[experimental] Ga2O3 (C2/m, β, perpendicular to (100), along a*, 298 K): static permittivity = 10
[experimental] BiNbO4 (ceramic, microwave, with 0.4 wt% B2O3 sintering aid, sintered 960 C): static permittivity = 42
[experimental] Dy2O3 (polycrystal, 298 K): static permittivity = 12
[experimental] Mg3B7O13Cl (boracite, component 11, at 500 kHz, 298 K): static permittivity = 14
[experimental] LiNbO3 (eps22, unclamped, 2% ZrO2-doped, in the basal plane, 298 K): static permittivity = 72
[experimental] ZrO2 (film, anodic film on polycrystalline Zr, approximate average over substrate grain orientations): static permittivity = 27
[experimental] Pb(In0.12Mg0.14Nb0.4Ti0.34)O3 (free (constant stress), eps33, after poling, 298 K): static permittivity = 4900
[experimental] SiO2 (quartz, constant stress, in the basal plane, 298 K): static permittivity = 4.5